Measured properties

compound, source, diffusion prefactor D0 [cm²/s]
"V2O5 (film, chemical diffusion coefficient, from re-equilibration kinetics, for O, 423 to 673 K)", measured, 5.6e-11